UBi | measured | Curie-Weiss temperature 105 K